Laboratory data

Q: What diffusion prefactor D0 has been measured for Zr (α, mean including Zircaloy samples, no significant difference, for H, 548 to 973 K)?
A: 0.007 cm²/s.

Task: give the experimental result for Nb0.5U0.5 (polycrystal, for U, 1473 to 1723 K).
Answer: diffusion prefactor D0 0.00025 cm²/s

Q: What diffusion prefactor D0 has been measured for AlSb (from AlSb growth between Al and Sb layers, for Sb)?
A: 0.29 cm²/s.

Q: What diffusion prefactor D0 has been measured for Cu (fcc, second term of two-exponential fit, for Cu, 1010 to 1352 K)?
A: 4.6 cm²/s.

Q: What diffusion prefactor D0 has been measured for Pb (fcc, for Pb)?
A: 1.27 cm²/s.

Task: give the experimental result for Cu (for H).
Answer: diffusion prefactor D0 0.0174 cm²/s

Q: What diffusion prefactor D0 has been measured for PbSe (in vacuum, for Pb, 673 to 1073 K)?
A: 5e-06 cm²/s.

Task: give the experimental result for C (graphite, for Th, in the basal plane, 1673 to 2473 K).
Answer: diffusion prefactor D0 133000 cm²/s

Q: What diffusion prefactor D0 has been measured for Si (for B, 1113 to 1523 K)?
A: 24 cm²/s.

Q: What diffusion prefactor D0 has been measured for Fe (γ, for Ni)?
A: 2.6 cm²/s.

Q: What diffusion prefactor D0 has been measured for Fe (for H, 1173 to 1623 K)?
A: 0.015 cm²/s.

Task: give the experimental result for Ti (Im-3m, β, for Ti, 1173 to 1523 K).
Answer: diffusion prefactor D0 0.00036 cm²/s

Q: What diffusion prefactor D0 has been measured for Fe (Fm-3m, γ, approximate value, for Ni)?
A: 0.44 cm²/s.

Q: What diffusion prefactor D0 has been measured for Si (applied at 1127 C, for B)?
A: 0.76 cm²/s.

Q: What diffusion prefactor D0 has been measured for GaAs (low concentration limit, for Zn)?
A: 0.25 cm²/s.

Q: What diffusion prefactor D0 has been measured for Fe2O3 (R-3c, hematite, intrinsic, volume diffusion, for Fe)?
A: 850000 cm²/s.